composition	unit cell (experimental)
Ag2CdSiS4 (orthorhombic)	a = 7.94 Å, b = 6.79 Å, c = 6.53 Å
NbS2Br2 (monoclinic)	a = 6.54 Å, b = 11.32 Å, c = 6.91 Å